Measured properties

By experiment, one obtains for CdSe (direct) a band gap of 1.75 eV.
Measurements on EuO yield a band gap of 1.12 eV.